Measured properties

## SiC (F-43m, polycrystal, 3C, CVD, commercial PureSiC grade, 298 K)
Measured results
linear thermal expansion coefficient: 2.2 10⁻⁶/K

## Fe (commercial purity, ingot iron, 298 K)
Measured results
linear thermal expansion coefficient: 11.7 10⁻⁶/K

## Ru (hcp, 298 to 873 K)
Measured results
linear thermal expansion coefficient: 7.99 10⁻⁶/K

## Ge0.25Se0.75 (amorphous)
Measured results
linear thermal expansion coefficient: 22.6 10⁻⁶/K